Laboratory data

In the laboratory, MgO shows a heat capacity of 37.8 J/(mol K).

According to lab measurements, Na2TiO3 (298 K) has a heat capacity of 125.65 J/(mol K).

According to lab measurements, C (amorphous) has a heat capacity of 8.7 J/(mol K).

According to lab measurements, Cr (technically pure, 298 K) has a heat capacity of 23.9 J/(mol K).

In the laboratory, PbO (yellow, 298.39 K) shows a heat capacity of 45.7 J/(mol K).

According to lab measurements, MnS (296.9 K) has a heat capacity of 49.9 J/(mol K).

In the laboratory, V shows a heat capacity of 25.4 J/(mol K).

According to lab measurements, CaUO4 (β, 298.15 K) has a heat capacity of 124.7 J/(mol K).

According to lab measurements, ZnS (multispectral grade, hot isostatically pressed, 300 K) has a heat capacity of 44.8 J/(mol K).

According to lab measurements, Bi (mean over the temperature range, 194 to 373 K) has a heat capacity of 25.4 J/(mol K).

In the laboratory, CaMg(CO3)2 (R-3, dolomite, 298 to 372 K) shows a heat capacity of 167.8 J/(mol K).

In the laboratory, ZnS (F-43m, zincblende) shows a heat capacity of 46.12 J/(mol K).

According to lab measurements, Rh (298 K) has a heat capacity of 25.36 J/(mol K).

In the laboratory, Pt (fcc, 273 K) shows a heat capacity of 25.6 J/(mol K).

According to lab measurements, Ni5P2 (298 K) has a heat capacity of 152 J/(mol K).

According to lab measurements, Ca(OH)2 (298 K) has a heat capacity of 84.52 J/(mol K).

In the laboratory, V (powder, 99.8% V, vacuum annealed, 298.16 K) shows a heat capacity of 24.98 J/(mol K).

According to lab measurements, Mg (293 K) has a heat capacity of 25.25 J/(mol K).

In the laboratory, CoS2 (cattierite, 298 K) shows a heat capacity of 68.2 J/(mol K).

In the laboratory, La2CaB10O19 (C2, 298 K) shows a heat capacity of 477 J/(mol K).

In the laboratory, SiO2 (quartz, clear quartz, 285 to 373 K) shows a heat capacity of 47.28 J/(mol K).

In the laboratory, Fe2SiO4 (300 K) shows a heat capacity of 137 J/(mol K).

According to lab measurements, Co (P63/mmc, hcp (A3)) has a heat capacity of 24.66 J/(mol K).

In the laboratory, Cu (electrolytic copper conductor wire) shows a heat capacity of 25 J/(mol K).